Experimental results

## CuBGeS4 (tetragonal, directly measured density)
Experimental results
density: 2.9 g/cm³

## Na4Ca2Mg3Al8(SO4)10(SiO4)2(OH)10(H2O)40 (chessexite, from X-ray cell)
Experimental results
density: 2.2 g/cm³

## Nd (293 K)
Experimental results
density: 7.1 g/cm³

## U (printed as specific gravity)
Experimental results
density: 19 g/cm³

## MgCr2O4 (Fd-3m, spinel)
Experimental results
density: 4.4 g/cm³

## Th (fcc, theoretical density, 298 K)
Experimental results
density: 12 g/cm³

## Ca2Al(OH)6Cl0.45(CO3)0.27(H2O)2.27 (R-3c, chloro-carboaluminate)
Experimental results
density: 2.1 g/cm³

## Se (crystalline solid, 273 K)
Experimental results
density: 4.8 g/cm³

## Ag24Sb2S15 (polyargyrite)
Experimental results
density: 7 g/cm³

## Al2O3 (sapphire, lightly Ti-doped (Ti:sapphire))
Experimental results
density: 4 g/cm³

## Ba3Al3As5 (rhombohedral, from X-ray cell, 200 K)
Experimental results
density: 4.5 g/cm³

## La (hexagonal)
Experimental results
density: 6.2 g/cm³